{"formula": "Cs (273 K)", "source": "lab-measured", "resistivity [μΩ cm]": 17.9}
{"formula": "Au0.265Pd0.735 (40 wt% Au, 350 K)", "source": "lab-measured", "resistivity [μΩ cm]": 26.74}